{"formula": "OsSi2 (load 0.5 N)", "source": "lab-measured", "microindentation hardness [GPa]": 19.5}
{"formula": "BeO (10 s under load)", "source": "lab-measured", "microindentation hardness [GPa]": 14.907}
{"formula": "BeO (Berkovich indenter, 2 N load)", "source": "lab-measured", "microindentation hardness [GPa]": 10.85}
{"formula": "TiRh3", "source": "lab-measured", "microindentation hardness [GPa]": 5.5}
{"formula": "CuGaTe2", "source": "lab-measured", "microindentation hardness [GPa]": 3.5}
{"formula": "ZnS", "source": "lab-measured", "microindentation hardness [GPa]": 2.8}
{"formula": "MoSi2 (ceramic)", "source": "lab-measured", "microindentation hardness [GPa]": 11.76}
{"formula": "Co3B (0.5 N load, 298 K)", "source": "lab-measured", "microindentation hardness [GPa]": 11.3}